Laboratory data

- Rh0.205Pd0.795 (HV 5): Vickers hardness (measured) 138 kgf/mm²
- TiC (Fm-3m, NaCl (B1) type, microhardness, 298 K): Vickers hardness (measured) 3200 kgf/mm²
- Al2SiO4F2 (topaz): Vickers hardness (measured) 1330 kgf/mm²
- Ho (P63/mmc, hcp): Vickers hardness (measured) 60 kgf/mm²
- Mo0.9888Ir0.0112 (411 K): Vickers hardness (measured) 232 kgf/mm²
- VC (Fm-3m, NaCl type, 50 g load): Vickers hardness (measured) 2800 kgf/mm²
- PtCu (rhombohedral mineral, 50 g load, along [10-10]): Vickers hardness (measured) 204.3 kgf/mm²
- Hf (HV10): Vickers hardness (measured) 228 kgf/mm²
- Ti (commercial purity, HV 30): Vickers hardness (measured) 150 kgf/mm²
- Mo0.9477Os0.0523 (186 K): Vickers hardness (measured) 370 kgf/mm²
- Cu (annealed): Vickers hardness (measured) 40 kgf/mm²
- TiB2 (CVD coating material, average of literature values): Vickers hardness (measured) 3300 kgf/mm²
- Mg (polycrystal, 98.5% purity, microwave sintered and extruded, 0.32% porosity): Vickers hardness (measured) 39.1 kgf/mm²
- Gd (P63/mmc, (10-10) face, α, close-packed hexagonal, prismatic face): Vickers hardness (measured) 23 kgf/mm²
- HfN (Fm-3m, NaCl type, HV 0.1): Vickers hardness (measured) 1600 kgf/mm²
- Pd77.5Cu6Si16.5 (amorphous): Vickers hardness (measured) 488 kgf/mm²
- CrN (film, HV 0.05 load, coating): Vickers hardness (measured) 1950 kgf/mm²
- Mg (P63/mmc, hcp, 100 gf load, 10 s dwell, electropolished, 298 K): Vickers hardness (measured) 55 kgf/mm²
- Fe32Ni36Cr14P12B6 (amorphous): Vickers hardness (measured) 750 kgf/mm²
- Au (Fm-3m, fcc, annealed, approximate): Vickers hardness (measured) 25 kgf/mm²
- Eu (298 K): Vickers hardness (measured) 17 kgf/mm²
- TiN (film, hard coating 1-4 um thick): Vickers hardness (measured) 2300 kgf/mm²
- NbTaWMo: Vickers hardness (measured) 504.5 kgf/mm²
- NiAl (Pm-3m, HV0.01): Vickers hardness (measured) 270 kgf/mm²